Experimental results

| formula | pressure derivative of the bulk modulus, lab-measured |
|---|---|
| ScH3 (hexagonal (hcp metal sublattice)) | 2.6 |
| SiO2 (quartz, bulk modulus fixed from ultrasonic data) | 6.2 |
| Mg3Al2Si3O12 (Ia-3d, pyrope) | 5.4 |
| CuBr | 2.9 |
| MgO (periclase, 300 K) | 4.2 |
| Fe0.902Ni0.098 (α (bcc)) | 5.7 |
| MgO (Birch-Murnaghan EoS fit to combined experimental data, 300 K) | 3.99 |
| Fe (bcc) | 5.5 |
| Mg2SiO4 (forsterite) | 5 |
| SrTiO3 (powder, tausonite, bulk modulus fixed at ultrasonic value) | 5.3 |
| Mg3Al2Si3O12 (Ia-3d, garnet, synthetic, helium pressure medium, 300 K) | 4.4 |
| K2CrO4 | 6 |
| GaAs (4-coordinate) | 4.5 |
| Fe (α, 298 K) | 5.29 |
| TiO2 (P42/mnm, rutile) | 6.97 |
| TiO2 (P42/mnm, rutile, adiabatic modulus, Hill average, 298 K) | 6.76 |